Measured properties

Experiment gives NH4SnBr3(H2O) (for Sn, 80 K) a quadrupole splitting of 1.01 mm/s. Experiment gives Sr2Fe0.95Sc0.05ReO6 (Immm, powder, minor doublet, 10% of spectrum, for Fe, 298 K) a quadrupole splitting of 0.75 mm/s.